formula	Debye temperature (experimental) [K]
Ag (from heat capacity at T near half the Debye temperature, calorimetric)	220
Ni (for T near half the Debye temperature, calorimetric)	440
Ca (low temperature, calorimetric)	220
PbS (Fm-3m, rock salt, elastic)	213